Measured properties

As measured, U0.5Th0.5O2.32 (Fm-3m, fluorite, limiting solid solution, interstitial anions) is found to have a unit cell of a = 5.51 Å.